{"formula": "Al2O3 (sapphire, single-crystal filament, along filament axis)", "source": "experimental", "Young's modulus [GPa]": 460}